| formula | static permittivity, lab-measured |
|---|---|
| CaF2 (cubic) | 6.8 |
| Al2O3 (at about 140 GHz) | 10.5 |
| S (at 0.1 to 1 MHz, along a, 296 K) | 3.75 |
| BiNb0.6Sb0.4O4 (ceramic, microwave frequency) | 40.7 |
| CdS (unclamped, hexagonal 6mm, along c) | 10.33 |
| ZnO (P63mc, wurtzite) | 8.656 |
| K2Mo3O10 (ceramic, microwave, sintered at 520 C) | 5.6 |
| LiTaO3 (1.2 to 200 MHz, along c) | 43 |
| LiF (bulk) | 9.2 |
| K0.95Li0.05Ta0.56Nb0.44O3 (unpoled multidomain, heating run, loss tangent 0.080, 298 K) | 6390 |
| SrTiO3 (10 K) | 12000 |
| K0.475Na0.475Sr0.05Nb0.95Ti0.05O3 (ceramic, 298 K) | 950 |
| Si (static) | 11.7 |
| Zn0.4Al2.4O4 (Fd-3m, ceramic, spinel, microwave frequency, with cation vacancies) | 8.2 |
| BaNiF4 (at 100 MHz, along c, 298 K) | 8 |
| PbNb2O6 (constant stress, along c, 298 K) | 180 |